Reported measurements

## Sb2Se3
Measured results
electron affinity: 4.15 eV

## Gd2O3
Measured results
electron affinity: 2.5 eV

## PbTe (cubic, 298 K)
Measured results
electron affinity: 4.6 eV

## ZrO2 (approximate)
Measured results
electron affinity: 2.2 eV